Laboratory data

| formula | magnetic order, measured |
|---|---|
| CrTiO3 (R-3c, corundum) | antiferromagnetic |
| Ni3Pt (Fm-3m, fcc, atomically disordered) | ferromagnetic |
| NiPS3 | antiferromagnetic |
| CsMnI3 | antiferromagnetic |
| BaFe2S3 | antiferromagnetic |
| Dy (moments parallel in basal plane, below Curie temperature) | ferromagnetic |
| Pb(Fe0.6667W0.3333)O3 (B site partially ordered) | ferrimagnetic |
| Mn | antiferromagnetic |